Laboratory data

When Ba0.65Sr0.35TiO3 (10 kHz, zero bias after field cycle, close to Curie point, along [100], 293 K) is measured, the static permittivity is 10800.
Researchers measured BaTi4O9 (ceramic, at 4.5 GHz) and found that its static permittivity is 38.
When TbTiTaO6 (ceramic, aeschynite, at microwave frequency) is measured, the static permittivity is 37.
Researchers measured Ba2NaNb5O15 (clamped, along c, 296 K) and found that its static permittivity is 32.
Researchers measured PbTe (Fm-3m, halite) and found that its static permittivity is 360.
When Ta2O5 (amorphous, film, anodic film on Ta) is measured, the static permittivity is 22.
Researchers measured CaTi0.5Al0.25Nb0.25O3 (ceramic, at 7 GHz) and found that its static permittivity is 48.
Researchers measured GaAs (at 1 THz) and found that its static permittivity is 13.
Researchers measured NaBr and found that its static permittivity is 6.4.
Researchers measured Na0.88Bi0.12Nb0.88Ni0.06Zr0.06O3 (ceramic) and found that its static permittivity is 600.
Researchers measured TiO2 (same at 1 MHz) and found that its static permittivity is 100.
When CaTiO3 (ceramic, microwave frequency) is measured, the static permittivity is 170.
Researchers measured Al2O3 (film, rf sputtered film, Al2.1O3 with about 5 at% Ar, at 1 MHz) and found that its static permittivity is 10.
When Bi0.5Pb0.5Dy0.05Fe0.45Ti0.5O3 (ceramic, tetragonal perovskite, at 10 kHz, 298 K) is measured, the static permittivity is 187.
When ZnSe is measured, the static permittivity is 9.
Researchers measured SiC (wurtzite, six-layer hexagonal cell) and found that its static permittivity is 9.7.